Reported measurements

[measured] BaCO3 (orthorhombic): unit cell = a = 5.29 Å, b = 8.88 Å, c = 6.41 Å
[measured] KZnBP2O8 (monoclinic): unit cell = a = 12.617 Å, b = 12.773 Å, c = 8.415 Å
[measured] V0.98Re0.02O2 (powder, M1 (monoclinic, MoO2 type), 295 K): unit cell = a = 5.746 Å, b = 4.535 Å, c = 5.389 Å
[measured] La(Ni0.5Ir0.5)O3 (perovskite type): unit cell = a = 7.9 Å
[measured] Co(NH3)6SO4I (Fm-3m, K2PtCl6 type (J1_1)): unit cell = a = 10.73 Å
[measured] Na3AsSe4(H2O)9 (P213): unit cell = a = 12.149 Å
[measured] NiSe (P63/mmc, powder, NiAs type (β), Ni-rich phase boundary, cooled from 550 °C, 293 K): unit cell = a = 3.661 Å, c = 5.356 Å
[measured] Zr3GeO8 (I-42m): unit cell = a = 5.005 Å, c = 10.55 Å
[measured] TiN: unit cell = a = 4.22 Å
[measured] MnNi (L1_0): unit cell = a = 3.69 Å, c = 3.49 Å
[measured] MnPt (P4/mmm, β', CuAu I type (L1_0), primitive tetragonal cell): unit cell = a = 2.83 Å
[measured] Zn(ClO4)2(H2O)6 (orthorhombic): unit cell = a = 7.76 Å, b = 13.44 Å, c = 5.2 Å